Values from experiment

SiO2 (quartz) was studied experimentally, and its piezoelectric coefficient d12 equals 2.3 pC/N.